Reported measurements

In the laboratory, SeOF2(NbF5) (orthorhombic) shows a unit cell of b = 7.13 Å.
In the laboratory, C12PtF6 (stage I graphite intercalation compound, c-axis repeat distance) shows a unit cell of c = 7.56 Å.
According to lab measurements, K0.27WO3 (hexagonal) has a unit cell of c = 7.56 Å.
According to lab measurements, MnNi (L1_0) has a unit cell of a = 3.69 Å, c = 3.49 Å.
In the laboratory, B28N (tetragonal, I-tetragonal boron type) shows a unit cell of a = 9.02 Å, c = 5.26 Å.
In the laboratory, NiBr2(H2O)6 (CoCl2·6H2O type, monoclinic) shows a unit cell of a = 11.63 Å, b = 7.185 Å, c = 6.83 Å.
According to lab measurements, K4Ni(N3)6(H2O)2 has a unit cell of a = 6.535 Å, b = 10.819 Å, c = 11.454 Å.
In the laboratory, Zr0.7Fe0.3V1.7Mo0.3O7 (Pa-3, ceramic, cubic, refined in 1x1x1 cubic cell, 298 K) shows a unit cell of a = 8.737 Å.
In the laboratory, C (P63/mmc, powder, hexagonal graphite, 298 K) shows a unit cell of c = 6.721 Å.
According to lab measurements, MgSO4(H2O)7 (epsomite, 298 K) has a unit cell of a = 11.964 Å, b = 12.054 Å, c = 6.879 Å.
In the laboratory, RbFeF4 (α, orthorhombic, 298 K) shows a unit cell of b = 7.632 Å.
According to lab measurements, Fe3GeTe2 (hexagonal) has a unit cell of a = 4.03 Å, c = 16.343 Å.
According to lab measurements, Ni(OH)2 (hexagonal) has a unit cell of a = 3.114 Å, c = 4.617 Å.
In the laboratory, NaNbO3 (lueshite, orthorhombic) shows a unit cell of a = 5.51 Å, b = 5.53 Å, c = 15.5 Å.
According to lab measurements, GdCoO3 (orthorhombic) has a unit cell of a = 5.228 Å, b = 5.404 Å, c = 7.436 Å.
According to lab measurements, FeZrCl6 (P-31c) has a unit cell of a = 6.284 Å, c = 11.788 Å.
According to lab measurements, Ba2FeOsO6 (P63/mmc, hexagonal BaTiO3 type) has a unit cell of a = 5.76 Å, c = 14.1 Å.
According to lab measurements, B4C (R-3m, rhombohedral) has a unit cell of a = 5.599 Å, c = 12.075 Å.
In the laboratory, PaO2.33 (tetragonal) shows a unit cell of a = 5.425 Å, c = 5.568 Å.
According to lab measurements, Zr0.872Y0.256O2.128 (cubic, before vacuum annealing) has a unit cell of a = 5.152 Å.
In the laboratory, CuPb(SO4)(OH)2 (linarite) shows a unit cell of c = 4.7 Å.
According to lab measurements, CrBe12 has a unit cell of a = 7.219 Å, c = 4.168 Å.
In the laboratory, Er4S3(Si2O7) (tetragonal) shows a unit cell of a = 11.646 Å.
In the laboratory, TbB12 (cubic) shows a unit cell of a = 7.504 Å.